CsSmGeSe4
Gap: 2.2 eV

Li2GeO3
Gap: 6.0 eV

Na4MgGe2Se6
Gap: 2.53 eV

Cs2ZnGe3Se8
Gap: 2.31 eV